Laboratory data

V (292 K) by measurement -> density 6110 kg/m³
Ag (commercially pure) by measurement -> density 10500 kg/m³